Reported measurements

| formula | unit cell, experimental |
|---|---|
| RbMnCl3 (P63/mmc, powder, hexagonal, hexagonal BaTiO3 type) | c = 17.8 Å |